| formula | density [g/cm³], measured |
|---|---|
| Ca3(SO4)(CO3)Si(OH)6(H2O)12 (P63, thaumasite, measured specific gravity) | 1.9 |
| YbS | 7.4 |
| ZrP2O7 (Pa-3, cubic) | 3.1 |
| MgSO4(H2O) (C2/c, kieserite, X-ray density from cell) | 2.6 |
| TaBr5 | 5 |
| TiC0.96N0.02 (Fm-3m, polycrystal, NaCl type) | 4.9 |
| Ni3(AsO4)2(H2O)8 (C2/m, annabergite, from X-ray cell) | 3.2 |
| FeAs2 (Pnnm) | 7.4 |
| Ag0.9647Zn0.0353 (298 K) | 10 |
| PbTeO3 (orthorhombic (plumbotellurite)) | 7.2 |
| Pb4FeSb6S14 (P21/c, jamesonite, calculated from X-ray cell) | 5.7 |
| BaSnO3 (Pm-3m, cubic perovskite, calculated from measured lattice constant) | 7.2 |